Experimental results

RbBr (260 K) by measurement -> elastic constant C44 3.83 GPa
RbIn(SO4)2(H2O)12 (alum) by measurement -> elastic constant C44 8.26 GPa
W (293 K) by measurement -> elastic constant C44 152.7 GPa
TaC by measurement -> elastic constant C44 153 GPa
La3Ga5SiO14 (langasite) by measurement -> elastic constant C44 53.71 GPa
Cd (P63/mmc, hcp, 298 K) by measurement -> elastic constant C44 20 GPa
TeO2 by measurement -> elastic constant C44 26.5 GPa
Y3Fe5O12 (cubic, 298 K) by measurement -> elastic constant C44 76.6 GPa